Na (zero-temperature value, 0 K) by measurement -> bulk modulus 7.41 GPa
W (298 K) by measurement -> bulk modulus 333.43 GPa
Al2O3 (trigonal, Reuss value from single-crystal elastic constants, 600 K) by measurement -> bulk modulus 247 GPa
KCl (80 K) by measurement -> bulk modulus 19.9 GPa
Eu (polycrystal, 300 K) by measurement -> bulk modulus 10.2 GPa
CaF2 (Fm-3m, fluorite, adiabatic, 293 K) by measurement -> bulk modulus 83.86 GPa
FeTiO3 (R-3, ilmenite) by measurement -> bulk modulus 170 GPa
Th (cubic, 298 K) by measurement -> bulk modulus 57.7 GPa